Values from experiment

## Os (hexagonal, along c, 100 K)
Experimental results
linear thermal expansion coefficient: 4.3 10⁻⁶/K

## ZrC0.957 (Fm-3m, NaCl type, 296 to 771 K)
Experimental results
linear thermal expansion coefficient: 6.7 10⁻⁶/K